Laboratory data

## Mg2Nd7Si6O23(OH)3 (R3c)
Experimental results
unit cell: a = 10.64 Å, c = 37.63 Å

## Na6ClF(SO4)2 (Fm-3m, sulphohalite)
Experimental results
unit cell: a = 10.07 Å

## GdTaO4 (M (monoclinic))
Experimental results
unit cell: a = 5.41 Å, b = 11.07 Å, c = 5.08 Å

## NbO (cubic)
Experimental results
unit cell: a = 4.21 Å

## Li0.97Mn1.93Y0.02O4 (Fd-3m, powder, spinel)
Experimental results
unit cell: a = 8.22 Å

## LaCrSe3 (NH4CdCl3 type, Pnam)
Experimental results
unit cell: a = 8.11 Å, b = 13.79 Å, c = 3.96 Å

## SiC2N4 (Pn-3m, cubic)
Experimental results
unit cell: a = 6.18 Å

## VN (Fm-3m, rock salt)
Experimental results
unit cell: a = 4.14 Å